Values from experiment

As measured, Cu9Al4 (body-centered cubic, microhardness) is found to have a Vickers hardness of 770 kgf/mm².
As measured, Ni (film, as electrodeposited, Watts bath pH 2.0) is found to have a Vickers hardness of 138 kgf/mm².
AlN (P63mc, wurtzite) was studied experimentally, and its Vickers hardness equals 1230 kgf/mm².
As measured, Nb0.1W0.9 (arc-cast) is found to have a Vickers hardness of 230 kgf/mm².
Pt (purity > 99.5%, no cold reduction) was studied experimentally, and its Vickers hardness equals 50 kgf/mm².
Al0.25CoCrFeNi (polycrystal, fcc, homogenised, untreated surface) was studied experimentally, and its Vickers hardness equals 188 kgf/mm².
Th (annealed) was studied experimentally, and its Vickers hardness equals 38 kgf/mm².
SiO2 (quartz, typical value) was studied experimentally, and its Vickers hardness equals 1200 kgf/mm².
As measured, SiC (ceramic, 2 kgf load, pressure-densified, density 3.18 g/cm3) is found to have a Vickers hardness of 1969 kgf/mm².
As measured, CoCrNi (fcc) is found to have a Vickers hardness of 169.7 kgf/mm².
As measured, NbC (298 K) is found to have a Vickers hardness of 2400 kgf/mm².
Ni3Sn4 (298 K) was studied experimentally, and its Vickers hardness equals 365 kgf/mm².